According to lab measurements, Eu2O3 (cubic, 298 K) has a heat capacity of 124.6 J/(mol K).
According to lab measurements, Al (298 K) has a heat capacity of 24.392 J/(mol K).